Researchers measured Fe2O3 (α, weak ferromagnetism between 260 K and Néel temperature) and found that its magnetic order is antiferromagnetic.
When LaTiO3 (GdFeO3 type, spin canting gives weak ferromagnetism) is measured, the magnetic order is antiferromagnetic.
When La2LiOsO6 (P21/c, double perovskite) is measured, the magnetic order is antiferromagnetic.
Researchers measured Co2MnSi (Fm-3m, L21) and found that its magnetic order is ferromagnetic.
When Sr2FeMoO6 (B-site ordered double perovskite) is measured, the magnetic order is ferrimagnetic.
When FeO(OH) (goethite) is measured, the magnetic order is antiferromagnetic.
When Sr2IrO4 (I41/acd, layered perovskite, canted, with weak ferromagnetic component) is measured, the magnetic order is antiferromagnetic.
When MnRhP (P-62m, Fe2P type) is measured, the magnetic order is ferromagnetic.
Researchers measured Ru2MnSb (L21) and found that its magnetic order is antiferromagnetic.
When YbNi4P2 (ZrFe4Si2 type) is measured, the magnetic order is ferromagnetic.
Researchers measured CaCu3Ti4O12 (A-site-ordered perovskite) and found that its magnetic order is antiferromagnetic.
When MnAu4 (I4/m, Ni4Mo type, ordered state) is measured, the magnetic order is ferromagnetic.
When Cs2FeF5(H2O) is measured, the magnetic order is antiferromagnetic.
Researchers measured MnCO3 (canted, weak spontaneous magnetization) and found that its magnetic order is antiferromagnetic.
When TbAl2 is measured, the magnetic order is ferromagnetic.
When LaMnO3 (A-type, ferromagnetic layers) is measured, the magnetic order is antiferromagnetic.
When La(Fe0.86Si0.14)13 (Fm-3c, NaZn13 type) is measured, the magnetic order is ferromagnetic.
When KMnCl3 (Pnma, β, spiral along b) is measured, the magnetic order is antiferromagnetic.
When Ce2Au3Sn6 (Cmcm, polycrystal, La2Zn3Ge6 type) is measured, the magnetic order is antiferromagnetic.
When Co2ScSn is measured, the magnetic order is ferromagnetic.
Researchers measured BiFeO3 (R3c, rhombohedral perovskite, G-type with incommensurate spiral) and found that its magnetic order is antiferromagnetic.
When AlFeO3 is measured, the magnetic order is ferrimagnetic.
Researchers measured LaMnO3 (small Mn4+ content, up to 5%) and found that its magnetic order is antiferromagnetic.
When Pr0.5Sr0.5MnO3 (perovskite, charge-ordered insulator below 140 K) is measured, the magnetic order is antiferromagnetic.
Researchers measured CeVO3 (orthorhombic perovskite) and found that its magnetic order is antiferromagnetic.
When NiFe1.37Al0.63O4 is measured, the magnetic order is ferrimagnetic.
When InMnO3 (hexagonal, Mn spins) is measured, the magnetic order is antiferromagnetic.
When CrPt3 (Pm-3m, L1_2, chemically ordered) is measured, the magnetic order is ferromagnetic.
Researchers measured Ce2Rh3Ge5 and found that its magnetic order is antiferromagnetic.
Researchers measured YBa2Cu3O6 and found that its magnetic order is antiferromagnetic.
When La0.5Ca0.3MnO3 (polycrystal, La-deficient, nominal composition) is measured, the magnetic order is ferromagnetic.
When U2Ni2SnH2.4 is measured, the magnetic order is antiferromagnetic.